| compound | spin-orbit splitting of the valence band [eV], experimental |
|---|---|
| CdSiP2 (I-42d, chalcopyrite, 90 K) | 0.07 |
| AlAs (0 K) | 0.28 |